Values from experiment

- Sn (β, calorimetric, 298 K): Debye temperature (lab-measured) 170 K
- Bi2Se3: Debye temperature (lab-measured) 182 K
- CdTe: Debye temperature (lab-measured) 158 K
- FeS2 (calorimetric): Debye temperature (lab-measured) 620 K